Laboratory data

As measured, ZnSe (for Zn, 1033 to 1423 K) is found to have an activation energy of diffusion of 3 eV. As measured, Pb0.95Sn0.05 (for Ag) is found to have an activation energy of diffusion of 0.62 eV. As measured, SiO2 (amorphous, B2O3 vapor source, N2+O2 ambient, for B) is found to have an activation energy of diffusion of 2.38 eV. Si (for Er, 1373 to 1523 K) was studied experimentally, and its activation energy of diffusion equals 2.9 eV.